Laboratory data

formula, source, core-level binding energy [eV]
"Pu2O3 (4f7/2, for Pu)", measured, 424.4
"CeCuAs2 (P4/nmm, ZrCuSi2 type, 2p1/2, for Cu, 45 K)", measured, 952.8
"YBa2Cu3O7 (film, O 1s, bulk component, for O, 298 K)", measured, 529.1
"RbI (5s1/2, for I)", measured, 13.9
"NiO (film, Ni 2p3/2, nanocrystalline film on ITO, for Ni)", measured, 854.1
"Pd (3d3/2, for Pd)", measured, 340.2
"BaMnO3 (powder, 2H hexagonal perovskite, Mn 2p3/2, surface Mn(III) component; minor secondary phases present, for Mn)", measured, 641.4
"Ti2O3 (film, 2p3/2, minor component of passive film on Ti-6Al-4V, for Ti)", measured, 456.8
"Sm (N3, for Sm)", measured, 249
"Fe (2p3/2, for Fe)", measured, 707.55
"MoS2 (molybdenite, 2p1/2, nanosheets, for S)", measured, 162.9
"Cu2O (2p3/2, for Cu)", measured, 932
"RuO2 (Ru 3d, electrode before and after H2 evolution, for Ru)", measured, 280.7
"Si (amorphous, film, Si 2p peak maximum, hydrogenated film, referenced to Ar 2p3/2 set at 242 eV, for Si)", measured, 99.2
"FeS2 (Pa-3, powder, pyrite, sulfide component, line not stated; surface oxidised at pH 11, for Fe)", measured, 706.5
"MnF2 (3s, upper multiplet peak, approximate, referenced to C 1s = 285.0 eV, for Mn)", measured, 90.5
"Li (1s, for Li)", measured, 54.7
"Fe3C (Fe 2p, for Fe)", measured, 708.7
"Au (4p1/2, for Au)", measured, 643.5
"CoF2 (2p3/2, for Co)", measured, 783
"Se (3d3/2, relative to valence band top, for Se)", measured, 55.5
"I (4p, for I)", measured, 123
"Ce (4p1/2, for Ce)", measured, 223.2
"CeCuAs2 (P4/nmm, ZrCuSi2 type, 2p3/2, for Cu, 45 K)", measured, 933